Values from experiment

Task: give the experimental result for Zn (rolled).
Answer: density 7.1 g/cm³

Q: What density has been measured for Ne (solid, solid at melting point)?
A: 1.434 g/cm³.

Q: What density has been measured for Be3Al2Si6O18 (P6/mcc, beryl, natural emerald (Poona, Australia), Cr-bearing)?
A: 2.693 g/cm³.

Task: give the experimental result for HfB (Fm-3m, NaCl type).
Answer: density 12.8 g/cm³

Q: What density has been measured for Bi (cast, 298 K)?
A: 9.82 g/cm³.

Q: What density has been measured for Mo (at STP)?
A: 10.22 g/cm³.

Task: give the experimental result for Mg2VO4 (Fd-3m, spinel).
Answer: density 3.66 g/cm³

Task: give the experimental result for Rh2P (cubic).
Answer: density 9.13 g/cm³

Q: What density has been measured for XeF5AsF6 (monoclinic)?
A: 3.51 g/cm³.

Q: What density has been measured for Ta2O5?
A: 8 g/cm³.

Q: What density has been measured for Fe2(TeO3)3(H2O)2 (P-1, emmonsite, measured specific gravity)?
A: 4.549 g/cm³.

Task: give the experimental result for BaTiO3 (perovskite, approximate).
Answer: density 6 g/cm³

Task: give the experimental result for Cd2Hg2Br2S2 (orthorhombic, X-ray density).
Answer: density 7.284 g/cm³

Task: give the experimental result for NaCl (Fm-3m, halite, measured specific gravity).
Answer: density 2.168 g/cm³

Q: What density has been measured for Zn2(AsO4)(OH)(H2O) (P21/c, legrandite, calculated from X-ray cell)?
A: 4.01 g/cm³.

Q: What density has been measured for Nd2O2SO4 (orthorhombic)?
A: 6.11 g/cm³.

Q: What density has been measured for Na2SO4 (III (orthorhombic))?
A: 2.696 g/cm³.

Task: give the experimental result for Fe2SiO4 (600 K).
Answer: density 4.362 g/cm³

Q: What density has been measured for SrO (cubic, 298 K)?
A: 5.1 g/cm³.

Task: give the experimental result for Si3N4 (whisker, typical value).
Answer: density 3.18 g/cm³

Task: give the experimental result for Si0.9H0.1 (amorphous, film, hydrogenated amorphous silicon, 10 at.% H).
Answer: density 2.2 g/cm³

Task: give the experimental result for Al2O3.
Answer: density 3.95 g/cm³

Q: What density has been measured for AgCN (cubic)?
A: 4.8 g/cm³.

Task: give the experimental result for KMgCl3(H2O)6.
Answer: density 1.6 g/cm³